Experimental results

| compound | density [g/cm³], measured |
|---|---|
| KCl0.832Br0.168 (Fm-3m, rock salt, X-ray density, 298 K) | 2.1 |
| TiO2 (C2/m, TiO2(B)) | 3.6 |
| Pu (α, monoclinic, 293 K) | 20 |
| Mn2GeO4 (Imma, β, modified spinel, X-ray density, quenched from high pressure) | 5.1 |
| CaSO4(H2O)2 (C2/c, gypsum, measured specific gravity) | 2.3 |
| Cs2LiLaCl6 (elpasolite, Ce-doped) | 3.3 |
| Fe3O4 (cubic, 298 K) | 5.2 |
| Tb (hcp) | 8.3 |
| CaCO3 (R-3c, calcite, calculated from X-ray cell parameters) | 2.7 |
| AgScSe2 (orthorhombic, AgErSe2 type) | 5.3 |
| (NH4)2Cd2(SO4)3 (P213, langbeinite, 298 K) | 3.3 |
| NiO (Fm-3m, bunsenite, X-ray density from cell volume) | 6.8 |